{"formula": "Ni2MnGa (tetragonal martensite, extrapolated to 0 K, for Mn)", "source": "measured", "ordered moment [μB]": 2.83}
{"formula": "ErCoAl (P63/mmc, MgZn2 type, for Er, along c, 4.2 K)", "source": "measured", "ordered moment [μB]": 7}
{"formula": "CuFeS2 (I-42d, chalcopyrite, for Fe)", "source": "measured", "ordered moment [μB]": 3.9}
{"formula": "Fe3Al (Fe site with eight Fe neighbours, for Fe)", "source": "measured", "ordered moment [μB]": 2.2}
{"formula": "NpFe2 (Fd-3m, C15 cubic Laves, for Np)", "source": "measured", "ordered moment [μB]": 1.09}
{"formula": "Eu (for Eu, 4.2 K)", "source": "measured", "ordered moment [μB]": 5.9}
{"formula": "URu2Si2 (approximate saturation moment, for U)", "source": "measured", "ordered moment [μB]": 0.03}
{"formula": "YCrO3 (orthorhombic perovskite, for Cr)", "source": "measured", "ordered moment [μB]": 3}